Measured properties

Experiments find that Ho (limiting value at 0 K; ultrasonic or calorimetric, not stated which) has a Debye temperature of 194 K.

Experiment gives Mn0.95V0.05O (Fm-3m, NaCl type) a Debye temperature of 358 K.